Experimental results

- CrSi2 (thermal gap, resistivity and Hall effect): band gap (measured) 0.35 eV